Q: What ordered moment has been measured for YBa2Cu3O6.15 (powder, Cu in CuO2 planes, for Cu)?
A: 0.6 μB.

Task: give the experimental result for Co2MnSi (Fm-3m, Heusler, for Mn).
Answer: ordered moment 3.57 μB

Q: What ordered moment has been measured for Tb0.91Y0.09Sb (for Tb, 0 K)?
A: 7.57 μB.

Q: What ordered moment has been measured for Ni3Mn (atomically ordered, for Mn)?
A: 3.64 μB.

Q: What ordered moment has been measured for LaFe12B6 (g site, amplitude-modulated structure, for Fe, 1.5 K)?
A: 0.43 μB.

Task: give the experimental result for CeAl3 (for Ce).
Answer: ordered moment 0.3 μB

Q: What ordered moment has been measured for YCo4B (6i site, for Co, 2 K)?
A: 0.6 μB.

Task: give the experimental result for HoVO3 (distorted perovskite, for Ho, 4.2 K).
Answer: ordered moment 3 μB